Laboratory data

Pb was studied experimentally, and its Debye temperature equals 86 K.
Pr (elastic, 298 K) was studied experimentally, and its Debye temperature equals 146 K.
Ba8Cd7.6Ge38.4 was studied experimentally, and its Debye temperature equals 200 K.
Zn (P63/mmc, hcp, from elastic data, elastic) was studied experimentally, and its Debye temperature equals 307 K.
As measured, UN (Fm-3m, rock-salt) is found to have a Debye temperature of 366 K.
As measured, Na (bcc, from elastic data, elastic) is found to have a Debye temperature of 164 K.
Tl (calorimetric) was studied experimentally, and its Debye temperature equals 88 K.
Ir (low-temperature limit where available, calorimetric) was studied experimentally, and its Debye temperature equals 420 K.